| Compound | Band gap (eV) |
|---|---|
| lanthanum(III) sulfide (La2S3) | 2.8 |
| Pd16S7 | 0 |